Experimental results

When (NH4)2SiF6 (Fm-3m, cryptohalite, natural material) is measured, the density is 2 g/cm³. When HoBr3 (rhombohedral) is measured, the density is 4.9 g/cm³. Researchers measured RhSi (P213, B20) and found that its density is 8.5 g/cm³. When MoO3 (Pnma, molybdite, calculated from X-ray cell) is measured, the density is 4.7 g/cm³. When Y (P63/mmc, hcp, 293 K) is measured, the density is 4.5 g/cm³. Researchers measured AlAsO4 and found that its density is 3.2 g/cm³. Researchers measured C (Fd-3m, diamond, from specific gravity of mineral) and found that its density is 3.5 g/cm³. Researchers measured Nd (288 K) and found that its density is 7 g/cm³.